Experimental results

Measurements on Ni10P3Sn5 (T3, Ni10P3Sn5 type, triclinic) yield a unit cell of b = 8.424 Å.